When CsCdSmSe3 ((010) face, orthorhombic) is measured, the band gap is 2.47 eV. When GaAs (300 K) is measured, the band gap is 1.44 eV. Researchers measured Ag2ZnGeS4 (I-42m, tetragonal) and found that its band gap is 2.5 eV. Researchers measured BN (F-43m, zincblende, indirect, band edge emission) and found that its band gap is 6.3 eV.